compound & method & magnetic order \\
\hline
CrTiS2 & experiment & antiferromagnetic \\
CoAl2O4 & experiment & antiferromagnetic \\
YFeO3 (orthoferrite) & experiment & antiferromagnetic \\
La0.5Sr1.5MnO4 (K2NiF4 type) & experiment & antiferromagnetic \\
DyFeO3 (perovskite) & experiment & antiferromagnetic \\
LaVO3 (distorted perovskite, ferromagnetic chains along z) & experiment & antiferromagnetic \\
CaFe4As3 & experiment & antiferromagnetic \\
MnAlCu2 (Heusler, ordered) & experiment & ferromagnetic \\
Fe3Si (ordered cubic) & experiment & ferromagnetic \\
CePd2Ge2 & experiment & antiferromagnetic \\
Tb (bulk) & experiment & ferromagnetic \\
Fe0.5VS2 & experiment & antiferromagnetic \\
EuLiH3 (Pm-3m, cubic perovskite) & experiment & ferromagnetic \\
Rh2FeGe & experiment & ferromagnetic \\
Cr0.984Al0.016 (polycrystal, incommensurate spin-density wave) & experiment & antiferromagnetic \\
HoNi2B2C (powder, LuNi2B2C type, c-axis modulated, orthorhombically distorted at low temperature) & experiment & antiferromagnetic \\
Ni3Mn (atomically ordered by long anneal at 450 C) & experiment & ferromagnetic \\
La0.45Sr0.55MnO3 (film) & experiment & antiferromagnetic \\
Ni (amorphous) & experiment & ferromagnetic \\
NdAgSi (P6/mmm, AlB2 type) & experiment & ferromagnetic \\
KMnF3 (with weak ferromagnetism) & experiment & antiferromagnetic \\
(Cr0.95Mn0.05)2GeC (weak itinerant ferromagnet) & experiment & ferromagnetic \\
ErSb (type II) & experiment & antiferromagnetic \\
RhMn3 (triangular spin structure) & experiment & antiferromagnetic \\